When W (bcc) is measured, the shear modulus is 161 GPa.
Researchers measured ZrC0.95 (Fm-3m, rock-salt, average from single-crystal elastic constants of ZrC0.94, 300 K) and found that its shear modulus is 173 GPa.
When PbSe (300 K) is measured, the shear modulus is 25.3 GPa.
When Ge (cubic, 298 K) is measured, the shear modulus is 53.82 GPa.
Researchers measured Pu (α) and found that its shear modulus is 42.17 GPa.
When Th is measured, the shear modulus is 28.3 GPa.
Researchers measured CaCO3 (calcite) and found that its shear modulus is 32 GPa.
Researchers measured Au (fcc, 293 K) and found that its shear modulus is 28 GPa.
Researchers measured CdS (P63mc, greenockite) and found that its shear modulus is 15 GPa.
Researchers measured SiO2 (C2/c, coesite, 298 K) and found that its shear modulus is 61.6 GPa.
When SrF2 (Fm-3m) is measured, the shear modulus is 34.5 GPa.
When PbTe (from measured sound speeds, 300 K) is measured, the shear modulus is 21.1 GPa.
Researchers measured Cu (Hill average from measured single-crystal constants, 298 K) and found that its shear modulus is 47.1 GPa.
Researchers measured K (cubic, 298 K) and found that its shear modulus is 0.81 GPa.
When CaF2 (Fm-3m, fluorite, Hill average of single-crystal constants, 298 K) is measured, the shear modulus is 42.58 GPa.
Researchers measured MgSiO3 (protoenstatite, isotropic average, 298 K) and found that its shear modulus is 63 GPa.